The energy gap is 0 eV for dimanganese boride (Mn₂B), 0 eV for CeRu₃B₂, 0 eV for scandium diboride (ScB₂) and 1.56 eV for B (β-rhombohedral).